Values from experiment

formula, source, ferroelectric Curie temperature [K]
K0.95Li0.05Ta0.4Nb0.6O3 (dielectric peak), lab-measured, 440
CuO (monoclinic), lab-measured, 230
KH2PO4, lab-measured, 122.58
CdSc0.5Nb0.5O3, lab-measured, 703
Ba2KNb4.75Ta0.25O15 (tungsten bronze), lab-measured, 600
"Cd2Nb2O7 (pyrochlore, ferroelectric behaviour disappears above this)", lab-measured, 185
"TbMnO3 (distorted perovskite, improper, at spiral spin lock-in transition)", lab-measured, 28
"K0.95Li0.05Ta0.44Nb0.56O3 (heating run, unpoled)", lab-measured, 420